formula	unit cell (experimental)
WO3 (ε (monoclinic, P1c1), 230 K)	a = 5.278 Å, b = 5.162 Å, c = 7.675 Å
Al74Pd21Mg5 (decagonal quasicrystal, period along tenfold axis, rounded, along c)	c = 16 Å
Y6O5F8 (vernier structure, n = 6)	a = 5.415 Å, b = 5.53 Å, c = 33.133 Å
Cu2Te (hexagonal)	a = 4.23 Å, c = 7.27 Å
Sr0.2Pb0.8RuO3 (orthorhombic perovskite, quenched from high pressure)	a = 5.555 Å, b = 5.603 Å, c = 7.863 Å
Np (β, tetragonal, phase stable at 278-540 C)	a = 4.9 Å, c = 3.39 Å
K2In2As3 (monoclinic, 298 K)	a = 14.344 Å, b = 7.112 Å, c = 15.85 Å
Na (Im-3m, bcc, 298 K)	a = 4.28 Å